Measured properties

Nb0.95Zr0.05N0.82C0.05 (Fm-3m, B1 (NaCl), onset; metal ratio nominal, N and C contents analysed) by measurement -> superconducting temperature 14.2 K
NbN (film, low-Tc film specimen used in tunnel junction) by measurement -> superconducting temperature 11.9 K
Nb3Sn by measurement -> superconducting temperature 17.5 K
U6Mn by measurement -> superconducting temperature 2.3 K
Tl2Ba2CaCu2O8 (Tl-2212, sample with 1.94 Tl atoms per formula unit) by measurement -> superconducting temperature 96 K
Hf (α) by measurement -> superconducting temperature 0.128 K
Tl2Ba2CaCu2O8 (Tl2212, approximate value) by measurement -> superconducting temperature 110 K
Ge2La (disordered ThSi2 type, orthorhombic) by measurement -> superconducting temperature 1.49 K
TlBa2Ca3Cu4O11 (tetragonal) by measurement -> superconducting temperature 112 K
Ba2Ca2Cu3O8 (0223, highest reported, ideal formula) by measurement -> superconducting temperature 120 K
YBa2Cu3O6.57 by measurement -> superconducting temperature 56 K
FeSe (11-phase, tetragonal) by measurement -> superconducting temperature 8 K
Ti78Nb20Al1Sb1 (cold-worked wire, quenched from 950 C before final working) by measurement -> superconducting temperature 7 K
Bi1.6Pb0.4Sr2Ca2Cu3O10 (ceramic, Bi-2223, zero resistance, nominal composition, sample also contains Bi-2212) by measurement -> superconducting temperature 102 K
Bi2Sr2CaCu2O8 (doping-dependent, sample with 18 meV gap) by measurement -> superconducting temperature 62 K
LuRh4B4 (P42/nmc, CeCo4B4 type) by measurement -> superconducting temperature 11.7 K
Nb0.504N0.496 (Fm-3m, film, B1 (NaCl type)) by measurement -> superconducting temperature 15.6 K
PuCoIn5 by measurement -> superconducting temperature 2.5 K
BaBi3 (P4/mmm, AuCu type) by measurement -> superconducting temperature 5.69 K
Th by measurement -> superconducting temperature 1.4 K
RhSe1.75 (Pa-3, C2) by measurement -> superconducting temperature 6 K
Bi (film, condensed thin film) by measurement -> superconducting temperature 6.173 K
Tl2Ba2Ca2Cu3O10 (Tl-2223) by measurement -> superconducting temperature 105 K
Pb2Rh (I4/mcm, C16) by measurement -> superconducting temperature 2.66 K
Mo20Nb20Hf20Zr20Ti20 (Im-3m, bcc, arc-melted, nominal composition) by measurement -> superconducting temperature 4.1 K
HgBa2Ca2Cu3O8 (oxygen excess present) by measurement -> superconducting temperature 135 K
Nb3Al (A15, off-stoichiometric, powder-in-tube wire from ball-milled powder annealed at 850 C, approximate) by measurement -> superconducting temperature 15.7 K
HfV2 (Fd-3m, C15 Laves) by measurement -> superconducting temperature 10 K
Sc3Rh4Ge13 (cP40) by measurement -> superconducting temperature 1.9 K
SmBa2Cu3O7 (onset) by measurement -> superconducting temperature 96.5 K
WO2.9 (polycrystal, Magnéli W20O58, filamentary, about 0.01% volume fraction, diamagnetic onset at 100 Oe, no resistive transition) by measurement -> superconducting temperature 80 K
NbC0.97 (Fm-3m, NaCl structure, approximate value) by measurement -> superconducting temperature 11 K